Experimental results

According to lab measurements, MoS2 (molybdenite) has a density of 4.9 g/cm³.

In the laboratory, KAlSi3O8 (adularia, printed as specific gravity) shows a density of 2.5 g/cm³.

According to lab measurements, BaF2 (Ce-activated) has a density of 4.9 g/cm³.

In the laboratory, TiTe2 (P-3m1, CdI2 type) shows a density of 6.3 g/cm³.